| compound | diffusion coefficient [cm²/s], lab-measured |
|---|---|
| La0.6Ca0.4Co0.8Fe0.2O3 (tracer, oxygen-deficient (3-delta), pO2 70 kPa, for O, 973 K) | 2e-08 |
| La0.8Sr0.2CoO3 (perovskite, tracer, oxygen-nonstoichiometric O3-x, for O, 1173 K) | 4e-08 |
| LiTaO3 (Li2O out-diffusion, for Li, in the basal plane, 1423 K) | 4e-09 |
| Al (interdiffusion from Al-Mg eutectic, for Mg, 638 K) | 8.6e-12 |
| Cu0.80Pd0.20 (partial (intrinsic) coefficient in chemical gradient, for Pd, 1198 K) | 7.66e-11 |
| Fe (Fm-3m, γ (fcc), <3 wt% W, for W, 1553 K) | 3.7e-10 |
| Hg0.79Cd0.21Te (film, Cd fraction 0.19-0.23, midpoint given; vacancy-based component, As starting on Te sublattice; ion-implanted source, for As, 673 K) | 3e-14 |
| Si (intrinsic, approximate, for B, 1173 K) | 1.5e-15 |
| Ni(OH)2 (for H, 298 K) | 3e-10 |
| Sn (I41/amd, β, for Sn, along c, 423 K) | 4.71e-13 |
| Ti (polycrystal, α, for Mn, 1072 K) | 5.21e-10 |
| Ag0.834Zn0.166 (for Zn, 1123 K) | 2.3e-08 |
| Ni0.667Fe2.333O4 (spinel, self-diffusion, in air, for Fe, 1593 K) | 3.9e-09 |
| Si (approximate value, for As, 1373 K) | 2e-14 |
| Si (diffused in oxygen (oxidising ambient), implanted P dose 1e12 cm-2, for P, 1373 K) | 2.34e-13 |
| LiGa (β, 50.0 at.% Li, stoichiometric, for Li, 298 K) | 8.5e-07 |
| Ge (amorphous, ion-implanted amorphous layer, at B concentration 3e19 cm-3, for B, 723 K) | 5.6e-16 |
| Ag0.966Cd0.034 (partial (intrinsic) coefficient in concentration gradient, for Ag, 1179.5 K) | 1.85e-09 |
| Ge (for Sb, 1003 K) | 3.3e-12 |
| Zr (P63/mmc, α, for Fe, along c, 765 K) | 2.22e-09 |
| CeO2 (for O, 1073 K) | 6e-09 |
| Au (chemical diffusion from pure Cu, for Cu, 889 K) | 2.2e-10 |
| SiO2 (amorphous, film, high B2O3 vapour pressure, for B, 1473 K) | 6.2e-15 |
| Cu (interdiffusion, 5.6 at.% Sn initially, for Sn, 923 K) | 6.9e-11 |
| Ag2S (α, for Ag, 673 K) | 2e-05 |
| Au0.1743Cu0.8257 (polycrystal, for Au, 1133 K) | 3.88e-10 |
| Cu (interdiffusion, 28.0 at.% Zn initially, for Zn, 1053 K) | 9.3e-10 |
| ZnSe (approximate, for S, 1333 K) | 8e-12 |
| La0.80Sr0.20MnO3 (perovskite, tracer D*, pO2 1 atm, for O, 1273 K) | 6.6e-13 |
| NiCr2O4 (self-diffusion, for Ni, 1273 K) | 1.4e-13 |
| AgBr (average over 2-4 mol% Pb2+, for Pb, 473 K) | 1e-08 |
| Cu (lattice diffusion, measured during electromigration; temperature corrected using known D(T), for Ag, 1062 K) | 2.1e-10 |